Values from experiment

Tl2O (anti-CdCl2 type) by measurement -> formation enthalpy -179 kJ/mol
As2O3 (arsenolite, 298 K) by measurement -> formation enthalpy -656.8 kJ/mol